- NH4H2PO4 (tetragonal): elastic constant C33 (lab-measured) 33.6 GPa
- AgI (β (hexagonal), constant electric field, 298 K): elastic constant C33 (lab-measured) 35.4 GPa